Measured properties

## As (grey metallic (rhombohedral))
Measured results
density: 5.72 g/cm³

## NiSe2 (Pnnm, kullerudite, calculated from cell)
Measured results
density: 6.72 g/cm³

## SiO2 (β-quartz (low-temperature, trigonal), 293 K)
Measured results
density: 2.651 g/cm³

## Gd (hcp (α-Gd))
Measured results
density: 7.886 g/cm³

## ZnS (α)
Measured results
density: 4.087 g/cm³

## PbTe (150 K)
Measured results
density: 8.3121 g/cm³

## H2O (P63/mmc, ice Ih, 98 K)
Measured results
density: 0.92 g/cm³

## PuS (Fm-3m, NaCl type)
Measured results
density: 10.58 g/cm³

## CuBi2O4 (P4/ncc, kusachiite, X-ray density)
Measured results
density: 8.64 g/cm³

## PtAs2 (sperrylite)
Measured results
density: 10.6 g/cm³

## La3Ge2S8I (calculated from X-ray cell)
Measured results
density: 4.467 g/cm³

## AsSe20 (amorphous, vitreous)
Measured results
density: 4.33 g/cm³

## Cr2O3 (ceramic, sintered)
Measured results
density: 5.21 g/cm³

## CsZnYTe3 (orthorhombic, calculated from X-ray cell, 153 K)
Measured results
density: 5.229 g/cm³

## CaAl2Si2O8 (anorthite, natural crystals, 0.28 wt% Na2O, 0.43 wt% Fe2O3)
Measured results
density: 2.756 g/cm³

## HgTe (300 K)
Measured results
density: 8.2 g/cm³

## SiC (technical grade, about 99% SiC)
Measured results
density: 3.2 g/cm³

## VSi2
Measured results
density: 4.627 g/cm³

## CdSeO4(H2O)2 (Pbca)
Measured results
density: 3.632 g/cm³

## ZrN (Fm-3m, B1)
Measured results
density: 7.3 g/cm³

## LaB6 (calculated from lattice constant)
Measured results
density: 4.715 g/cm³

## AgInS2 (I-42d, chalcopyrite)
Measured results
density: 4.97 g/cm³

## CaTiSiO5 (titanite, mineral specific gravity)
Measured results
density: 3.5 g/cm³

## GdCo5 (P6/mmm, CaCu5 type)
Measured results
density: 8.8 g/cm³

## Ba(Fe0.33Ta0.67)O3 (perovskite-type)
Measured results
density: 7.828 g/cm³

## Ca5(PO4)3(OH) (ceramic, hydroxyapatite, 298 K)
Measured results
density: 3.16 g/cm³

## BS2
Measured results
density: 1.96 g/cm³

## Mg (polycrystal, 98.5% purity, hot extruded, 0.08% porosity)
Measured results
density: 1.7387 g/cm³

## Cu5Si (P4132, γ, β-Mn type)
Measured results
density: 7.94 g/cm³

## TiO2 (amorphous, film, reactive ion plated, 271 nm thick, 100 C substrate)
Measured results
density: 3.8 g/cm³

## Bi (rhombohedral, native mineral, specific gravity)
Measured results
density: 9.8 g/cm³

## S (polymeric)
Measured results
density: 1.92 g/cm³